compound & method & volume thermal expansion coefficient [10⁻⁶/K] \\
\hline
C (Fd-3m, diamond, 293 K) & experiment & 3.54 \\
NaCl (70 K) & experiment & 52.2 \\
Ni2SiO4 (Fd-3m, spinel, 293 to 973 K) & experiment & 25.5 \\
Mn2SiO4 (tephroite, 293 to 1173 K) & experiment & 22.6 \\
Sb (298 K) & experiment & 34.2 \\
Ca2Al2SiO7 (298 K) & experiment & 23 \\
RbCl (298 K) & experiment & 119 \\
RbCl (Fm-3m, rock salt, 298 K) & experiment & 106.2 \\
Rb (bcc) & experiment & 270 \\
NaI (mean over range printed as 0-79 C) & experiment & 135 \\
Zr (P63/mmc, α, hcp (A3), Hf content below 0.01%, 873 K) & experiment & 28.46 \\
KCl (273 to 373 K) & experiment & 109.4 \\